Experiment gives Ti2O3 (298 K) a density of 4.53 g/cm³.
Experiment gives Fe7S8 (pyrrhotite, 293 K) a density of 4.6 g/cm³.
Experiments find that Ba(Fe0.67U0.33)O3 (perovskite, from unit-cell volume) has a density of 7.173 g/cm³.
Experiment gives RbH (cubic, 298 K) a density of 2.6 g/cm³.